Measured properties

Q: What bond length has been measured for Na3IrH6 (for Ir-H)?
A: 1.7 Å.

Task: give the experimental result for K2TeBr6 (for Te-Br).
Answer: bond length 2.7 Å